Laboratory data

| compound | extinction coefficient, measured |
|---|---|
| Sr (at 404.6 nm, in vacuum) | 1.28 |
| Pd (film, at 650 nm) | 4.35 |
| Ge (at 500000 nm) | 0.00477 |
| ReSi1.75 (at 193.7 nm) | 2.363 |
| In0.53Ga0.47As (film, at 632.8 nm) | 0.466 |